Ta (Im-3m, bcc, adiabatic, 300 K) was studied experimentally, and its elastic constant C12 equals 161.1 GPa.

MgCd3 (P63/mmc) was studied experimentally, and its elastic constant C12 equals 37.2 GPa.

As measured, Cd (P63/mmc, hcp, 300 K) is found to have an elastic constant C12 of 39.72 GPa.

As measured, Ni2MnGa (Fm-3m, L2_1 austenite, near-stoichiometric, 300 K) is found to have an elastic constant C12 of 143 GPa.

As measured, CaO (600 K) is found to have an elastic constant C12 of 58.44 GPa.

Fe3O4 (Fd-3m, magnetite, inverse spinel) was studied experimentally, and its elastic constant C12 equals 148.3 GPa.

As measured, LiNbO3 (constant electric field) is found to have an elastic constant C12 of 54 GPa.

C (Fd-3m, diamond, 300 K) was studied experimentally, and its elastic constant C12 equals 125 GPa.

As measured, MgSiO3 (enstatite (orthorhombic pyroxene), 298 K) is found to have an elastic constant C12 of 72.4 GPa.

Mg2SiO4 (γ, ringwoodite, spinel, 298 K) was studied experimentally, and its elastic constant C12 equals 112 GPa.

As measured, TlCl0.7Br0.3 (cubic, 298 K) is found to have an elastic constant C12 of 14.9 GPa.

Cu (300 K) was studied experimentally, and its elastic constant C12 equals 117.52 GPa.

NaCl (extrapolated to 0 K, 0 K) was studied experimentally, and its elastic constant C12 equals 11.7 GPa.

Al2O3 was studied experimentally, and its elastic constant C12 equals 168.4 GPa.

As measured, C (P63/mmc, graphite, highly ordered pyrolytic graphite, in air, 298 K) is found to have an elastic constant C12 of 180 GPa.

As measured, HgS (F-43m, β (metacinnabar, sphalerite)) is found to have an elastic constant C12 of 62.2 GPa.